Values from experiment

composition & method & volume thermal expansion coefficient [10⁻⁶/K] \\
\hline
CaF2 (fluorite, 194.15 K) & experiment & 45.84 \\
Mg3Al2Si3O12 (Ia-3d, garnet, synthetic, 298 to 973 K) & experiment & 31.5 \\
MgO (Fm-3m, periclase, assessed, 500 K) & experiment & 38.48 \\
Al2O3 (R-3c, corundum, assessed fit to data, 500 K) & experiment & 23 \\
Fe (273.15 K) & experiment & 34.35 \\
RbBr (194 to 273 K) & experiment & 110 \\
AgCl (Fm-3m, rock salt (B1), 298 to 323 K) & experiment & 103 \\
Cs (293 K) & experiment & 290 \\